Laboratory data

Measurements on CsReOF5 (for Re) yield an effective paramagnetic moment of 1.48 μB.

By experiment, one obtains for NiAl2O4 (Fd-3m, powder, spinel, quenched from 1673 K, for Ni) an effective paramagnetic moment of 3.27 μB.